Reported measurements

Researchers measured Fe0.903S (pyrrhotite, natural crystal, initial density of shock sample) and found that its density is 4.584 g/cm³.

When Na2Mg(SO4)2(H2O)4 (P21/c, blödite, calculated from X-ray cell) is measured, the density is 2.218 g/cm³.